formula & method & second-harmonic coefficient [pm/V] \\
\hline
LiIO3 (P63, d32 = d24) & experiment & 4.4 \\
BaTiO3 (d15, bulk, approximate) & experiment & 17 \\
ZnGeP2 (at 10600 nm, d36, measured relative to GaAs) & experiment & 68.9 \\
CdTe (at 1064 nm, d36) & experiment & 109 \\
Ag3AsS3 (at 10600 nm, d22, absolute value, relative to GaAs d36) & experiment & 16.6 \\
KNbO3 (at 1064 nm, d232 (d24)) & experiment & 13.5 \\
AlN (film, at 1064 nm, d33, absolute value, sputtered film deposited at 600 C) & experiment & 1.85 \\
KNbO3 (at 1064.2 nm, d24, point group mm2) & experiment & 11.85 \\
KBe2BO3F2 (at 1064.2 nm, d11, absolute value) & experiment & 0.49 \\
LiNbO3 (at 1064 nm, d22) & experiment & 2.1 \\
PbTiO3 (at 1064 nm, tetragonal 4mm, d15) & experiment & 33.3 \\
KH2PO4 (at 694.3 nm, d14) & experiment & 0.41 \\